Values from experiment

Task: give the experimental result for MoF6.
Answer: melting point 17 °C